Reported measurements

Q: What resistivity has been measured for Pd76Cu6Si18 (amorphous, metallic glass, 300 K)?
A: 81 μΩ cm.

Q: What resistivity has been measured for Au (electrical conductivity, high-purity, approximate, 300 K)?
A: 2.4 μΩ cm.

Q: What resistivity has been measured for Cr (bcc, 2073 K)?
A: 132 μΩ cm.

Q: What resistivity has been measured for UGaRu (P-62m, Fe2P type, broad maximum of resistivity, 70 to 80 K)?
A: 272 μΩ cm.

Q: What resistivity has been measured for NbB (rhombic)?
A: 64 μΩ cm.

Task: give the experimental result for Ni72Fe18Rh10 (film, 100 Å thick).
Answer: resistivity 66 μΩ cm

Q: What resistivity has been measured for Rh (ideal pure strain-free limit, residual resistivity subtracted, 273 K)?
A: 4.6 μΩ cm.

Task: give the experimental result for Fe3Si (298 K).
Answer: resistivity 130 μΩ cm

Q: What resistivity has been measured for Pu (Fm-3m, delta, fcc, high-temperature phase, not at room temperature)?
A: 103 μΩ cm.

Q: What resistivity has been measured for Ag (99.9% Ag, 113 K)?
A: 0.56 μΩ cm.

Q: What resistivity has been measured for Sn (electrical conductivity, 298 K)?
A: 12 μΩ cm.

Q: What resistivity has been measured for HfB2 (P6/mmm, AlB2 type)?
A: 9 μΩ cm.

Q: What resistivity has been measured for Th (Fm-3m, fcc, 298 K)?
A: 15 μΩ cm.

Task: give the experimental result for TiC (ceramic).
Answer: resistivity 100 μΩ cm

Task: give the experimental result for Ag (total resistivity, 99.999% pure or purer, 500 K).
Answer: resistivity 2.9 μΩ cm

Task: give the experimental result for Co82Zr6Mo12 (film, 500 Å thick).
Answer: resistivity 140 μΩ cm